Values from experiment

composition	Young's modulus (experimental) [GPa]
Al2O3 (ceramic, 99.5 wt% commercial sintered alumina, specific density 3.89)	365
MoBe12 (1533 K)	103
Ti (commercially pure (TA2), 298 K)	111
Ni (polycrystal, cold-drawn)	213.7
Al2O3 (ceramic, sintered, approximate typical value, density 3.8 g/cm3)	350
Cu (fcc, low-temperature limit)	132.51
Zr (tempered at 650 F)	96.5
Au (polycrystal)	79.43
BeO (ceramic, 99.5% BeO)	352
Mo (Im-3m, bcc, 293 K)	317
SiO2 (amorphous, fused quartz)	72.6
Ce (γ (fcc), 300 K)	33.6
LiF (polycrystal, cubic, isotropic average from single-crystal data, 293 K)	116
Mo3Si (Pm-3n, A15)	295
Pt0.798Ir0.202 (1073 K)	192.3
SiO2 (amorphous, Type III, wet synthetic)	70
C (Fd-3m, diamond)	1160
Ni2Si (film, average for polycrystalline thin film)	161
Pd77.5Cu6Si16.5 (amorphous, as-spun ribbon, before annealing)	92.8
ZrC (cubic, approximate)	440
W (hard-drawn wire, averaged value)	400
Cu (polycrystal, annealed)	96.527
Be (P63/mmc, polycrystal, hcp)	287.25
MgO (ceramic, pore-free)	310.9